Values from experiment

In the laboratory, KH2AsO4 (at 486.1 nm, along c) shows a refractive index of 1.525.
In the laboratory, KBr (at 653.847 nm, 295 K) shows a refractive index of 1.5559.